KBO2 (trigonal) | lab-measured | formation enthalpy -982 kJ/mol
TaCl5 (298.15 K) | lab-measured | formation enthalpy -859 kJ/mol
MnSe | lab-measured | formation enthalpy -155 kJ/mol
(UO2)2As2O7 (298 K) | lab-measured | formation enthalpy -3430 kJ/mol
WOF4 (298 K) | lab-measured | formation enthalpy -1410 kJ/mol
TaB2 (298 K) | lab-measured | formation enthalpy -209 kJ/mol
SnF2 (298.15 K) | lab-measured | formation enthalpy -648 kJ/mol
Al(OH)3 (298 K) | lab-measured | formation enthalpy -1280 kJ/mol